{"formula": "Ge (along [100], 293 K)", "source": "experimental", "transverse speed of sound [km/s]": 3.55}
{"formula": "Ho", "source": "experimental", "transverse speed of sound [km/s]": 1.86}